Values from experiment

## SrSe (long-wavelength limit, n infinity)
Measured results
refractive index: 2.092

## MgF2 (film, evaporated film, representative value)
Measured results
refractive index: 1.38

## MgF2 (293 K)
Measured results
refractive index: 1.378

## SiO2 (birefringent crystal, in the basal plane)
Measured results
refractive index: 1.544

## SiO2 (amorphous, at 486 nm, IR grade)
Measured results
refractive index: 1.4633

## Mg3Si4O10(OH)2 (at 589 nm, talc, triclinic, middle principal value)
Measured results
refractive index: 1.584

## Pt(NH3)2I2 (isomer with NH3 trans to I, greatest principal value)
Measured results
refractive index: 1.951

## Pb3(CO3)2(OH)2 (powder, typical pigment, single average value)
Measured results
refractive index: 2

## KH2PO4 (at 800 nm)
Measured results
refractive index: 1.5

## BaTiO3 (tetragonal, along c, 293 K)
Measured results
refractive index: 2.2894

## CaMnMg2Al2(PO4)4(OH)2(H2O)8 (P2/c, at 589 nm, whiteite-(CaMnMg), middle principal value)
Measured results
refractive index: 1.584

## SiC (at 193 nm, 298 K)
Measured results
refractive index: 4